MgO by measurement -> elastic constant C11 293 GPa
(PbMg0.3333Nb0.6667O3)0.67(PbTiO3)0.33 (poled, small signal) by measurement -> elastic constant C11 115 GPa
RbBr (adiabatic, 298 K) by measurement -> elastic constant C11 32 GPa
Pb (80 K) by measurement -> elastic constant C11 54 GPa
RbBr (fcc, isothermal, converted from adiabatic, 300 K) by measurement -> elastic constant C11 31 GPa
ZrSiO4 (I41/amd, zircon) by measurement -> elastic constant C11 424 GPa
Ta (bcc) by measurement -> elastic constant C11 266 GPa
Al2O3 (800 K) by measurement -> elastic constant C11 477 GPa